CeFe4Sb12 (Im-3, polycrystal, 5.5e+21 carriers per cm³, filled skutterudite, p-type, 298 K) was studied experimentally, and its Seebeck coefficient equals 59 μV/K.

ZrC was studied experimentally, and its Seebeck coefficient equals -11 μV/K.

As measured, Pb0.98Na0.02Te(MgTe)0.02 (1e+20 carriers per cm³, p-type, 298 K) is found to have a Seebeck coefficient of 88 μV/K.

As measured, Hf (older Pb reference scale, 273 K) is found to have a Seebeck coefficient of 5.3 μV/K.

As measured, IrSb3 (2e+19 carriers per cm³, p-type, approximate, 300 K) is found to have a Seebeck coefficient of 170 μV/K.

As measured, MnSi1.75 (higher manganese silicide, undoped p-type, typical hole density 2.0-2.5e21 cm-3, along a, 800 K) is found to have a Seebeck coefficient of 190 μV/K.

W (273 K) was studied experimentally, and its Seebeck coefficient equals 0.1 μV/K.

CdSb (3e+18 carriers per cm³, p-type, Ag doped) was studied experimentally, and its Seebeck coefficient equals 323 μV/K.

Sr2ScCo0.5Fe0.5PO3 (298 K) was studied experimentally, and its Seebeck coefficient equals -0.6 μV/K.

La2.22Ca0.775Te4 (polycrystal, 6.7e+20 carriers per cm³, 1250 K) was studied experimentally, and its Seebeck coefficient equals -300 μV/K.

As measured, Sc (older Pb reference scale, 273 K) is found to have a Seebeck coefficient of -16 μV/K.

CuAlO2 (film, 4.4e+17 carriers per cm³, p-type, reactive DC sputtered, 60 min anneal, carrier density at room temperature, 470 K) was studied experimentally, and its Seebeck coefficient equals 520 μV/K.